Reported measurements

- Os (standard enthalpy of atomisation at 298 K, 298 K): cohesive energy (measured) 787 kJ/mol